When LiCl (fcc, extrapolated from room temperature to static limit, zero-point motion removed, 0 K) is measured, the unit cell is a = 5.06 Å.

Researchers measured Mn3CuN (Pm-3m, Mn4N type, 298 K) and found that its unit cell is a = 3.906 Å.

Researchers measured Al2O3 (χ, hexagonal) and found that its unit cell is c = 8.64 Å.

Researchers measured ZnF2(Pb5(CrO4)3SiO4)2 (hemihedrite) and found that its unit cell is a = 9.497 Å, b = 11.443 Å, c = 10.841 Å.

When EuF3 (orthorhombic) is measured, the unit cell is b = 7.019 Å, c = 4.396 Å.

Researchers measured Al0.9887Zn0.0113 (β', fcc) and found that its unit cell is a = 4.039 Å.

Researchers measured RuSi2 (orthorhombic β-FeSi2 type, 300 K) and found that its unit cell is a = 10.053 Å, b = 8.028 Å, c = 8.124 Å.

When Ni is measured, the unit cell is a = 3.5 Å.

Researchers measured InTe (tetragonal) and found that its unit cell is a = 8.44 Å, c = 7.2 Å.

Researchers measured Pb(H2O)10Zn12(OH)20(H2O)(SO4)3 (haywoodite) and found that its unit cell is a = 8.353 Å, b = 13.277 Å, c = 18.274 Å.

Researchers measured PdH0.01 (α, approximate hydrogen content, 298 K) and found that its unit cell is a = 3.89 Å.

Researchers measured TiCo2 (Fd-3m, MgCu2 type (C15), Ti-rich side) and found that its unit cell is a = 6.704 Å.

When SrFe12O19 (P63/mmc, magnetoplumbite) is measured, the unit cell is a = 5.87 Å, c = 23.1 Å.

Researchers measured Pr (Im-3m, β, bcc, above 795 C) and found that its unit cell is a = 4.13 Å.

Researchers measured PbIn2Sb4Te4 (orthorhombic) and found that its unit cell is a = 7.764 Å, b = 6.414 Å, c = 3.601 Å.

Researchers measured Dy7C2I12 (R-3, 293 K) and found that its unit cell is a = 15.233 Å, c = 10.649 Å.